The band gap in Bi₂Ti₄O₁₁ amounts to 3.24 eV. MnBi is a metal (Eg = 0 eV).